Consider Cd(InTe2)2, which has a bandgap of around 1.15 eV.

How wide is the bandgap in AgAlTe2? It's 2.27 eV.